Values from experiment

As measured, Gd (0 K) is found to have a cohesive energy of 400 kJ/mol.